Laboratory data

Measurements on Si (electron trap E2, for carbon-oxygen-hydrogen (COH) complex) yield a defect level below the conduction band of 0.14 eV.
By experiment, one obtains for Si (acceptor, for Zn) a defect level below the conduction band of 0.5 eV.
Measurements on Si (donor, optical ionisation threshold, approximate, for Ag) yield a defect level below the conduction band of 0.8208 eV.
By experiment, one obtains for Si (for Fe) a defect level below the conduction band of 0.35 eV.
Measurements on Si (acceptor, irradiated bulk Si, for B interstitial) yield a defect level below the conduction band of 0.45 eV.
Measurements on InP (for Cr) yield a defect level below the conduction band of 0.39 eV.
Measurements on SiO2 (approximate; level associated with Na incorporation, for Na) yield a defect level below the conduction band of 2.4 eV.
Measurements on Si (acceptor, for vacancy-oxygen complex (A-center)) yield a defect level below the conduction band of 0.16 eV.
Measurements on C (Fd-3m, diamond, deep donor, approximate value, for nearest-neighbour substitutional N pair (A centre)) yield a defect level below the conduction band of 4 eV.
Measurements on Ga0.51In0.49P (film, electron trap, for P vacancy) yield a defect level below the conduction band of 0.28 eV.
By experiment, one obtains for SiC (4H, donor, N on carbon site, for N) a defect level below the conduction band of 0.053 eV.
By experiment, one obtains for Si (radiation-induced, for divacancy) a defect level below the conduction band of 0.23 eV.
Measurements on GaN (for Ga vacancy-O complex) yield a defect level below the conduction band of 0.6 eV.
By experiment, one obtains for Si (interstitial, for Mn) a defect level below the conduction band of 0.11 eV.
Measurements on Si (for Cs) yield a defect level below the conduction band of 0.3 eV.
Measurements on Ge (donor, unirradiated oxygen-doped, for oxygen complex (two O atoms, GeO2 complex)) yield a defect level below the conduction band of 0.2 eV.
Measurements on CaF2 (2+ ground state, optical photoionization threshold, for Tm, 298 K) yield a defect level below the conduction band of 2.75 eV.
By experiment, one obtains for Si (oxygen-related level, as-grown n-type float-zone, for O) a defect level below the conduction band of 0.14 eV.
By experiment, one obtains for GaP (F-43m, zincblende, deep acceptor, for Cr) a defect level below the conduction band of 0.5 eV.
By experiment, one obtains for CdSe (film, donor, activation energy, annealed solution grown film, for Cd) a defect level below the conduction band of 0.015 eV.
By experiment, one obtains for SiC (6H, donor, cubic site c2, for N) a defect level below the conduction band of 0.142 eV.
Measurements on Si (donor, substitutional, 1s(A1) ground state, for Bi) yield a defect level below the conduction band of 0.071 eV.
Measurements on GaP (acceptor, for Ti) yield a defect level below the conduction band of 0.5 eV.
Measurements on Si (As-implanted total profile, annealed 1080 °C 10 s, for As-related defect) yield a defect level below the conduction band of 0.32 eV.
By experiment, one obtains for Si (acceptor, for vacancy-oxygen pair (A-center)) a defect level below the conduction band of 0.17 eV.
Measurements on Si (donor, for Ag) yield a defect level below the conduction band of 0.79 eV.
By experiment, one obtains for Si (donor, for thermal donor) a defect level below the conduction band of 0.15 eV.
Measurements on Si (donor, for Mg) yield a defect level below the conduction band of 0.1068 eV.
Measurements on Si (electron-irradiated n-type, probable identification, for oxygen-vacancy pair (A-center)) yield a defect level below the conduction band of 0.172 eV.
Measurements on GaAs (shallow donor, for Cu) yield a defect level below the conduction band of 0.07 eV.
By experiment, one obtains for GaAs (simple donor, for Ge) a defect level below the conduction band of 0.006 eV.
By experiment, one obtains for InSb (deep level, thermal ionisation, compensated n-type, for Cr) a defect level below the conduction band of 0.074 eV.